Experimental results

[measured] PbSiO3 (monoclinic): standard entropy = 110 J/(mol K)
[measured] Ag2Se (298 K): standard entropy = 150 J/(mol K)
[measured] Ni (Debye extrapolation below 15.05 K, 298 K): standard entropy = 30 J/(mol K)
[measured] AgCNO (cyanate): standard entropy = 121 J/(mol K)
[measured] Hg2Cl2 (298 K): standard entropy = 196 J/(mol K)
[measured] Li3N (298.15 K): standard entropy = 66 J/(mol K)
[measured] CaF2 (cubic, 298 K): standard entropy = 69 J/(mol K)
[measured] Mg (298 K): standard entropy = 33 J/(mol K)
[measured] UO2F2 (R-3m, 298.15 K): standard entropy = 136 J/(mol K)
[measured] Os (298 K): standard entropy = 33 J/(mol K)
[measured] NH4N3 (solid, 298 K): standard entropy = 112 J/(mol K)
[measured] Dy (298 K): standard entropy = 75 J/(mol K)